Measured properties

formula	linear thermal expansion coefficient (measured) [10⁻⁶/K]
Nd2O3 (hexagonal, 1073 to 1323 K)	14.1
CaO (ceramic, not stated whether mean up to T, 1273 K)	13